According to lab measurements, CrMn2O4 (tetragonal spinel) has a Curie temperature of 65 K.
According to lab measurements, Nd0.5Sr0.5MnO3 (ferromagnetic-paramagnetic transition; antiferromagnetic charge-ordered below 152 K) has a Curie temperature of 272 K.
According to lab measurements, PrPt2 (Fd-3m, cubic, MgCu2 type) has a Curie temperature of 7.9 K.
In the laboratory, NpCu2Si2 (I4/mmm, CeAl2Si2 type) shows a Curie temperature of 41 K.